BaTiO3 (perpendicular to spontaneous polarisation, in the basal plane) | measured | static permittivity 3700
Al2O3 (ruby, ruby (Cr-doped), at 10 kHz, along c, 290 to 295 K) | measured | static permittivity 11.28
Y2BaCuO5 (Pnma, ceramic, microwave frequency) | measured | static permittivity 9.4
Mg2Al4Si5O18 (ceramic, cordierite, approximate, microwave frequency) | measured | static permittivity 4.5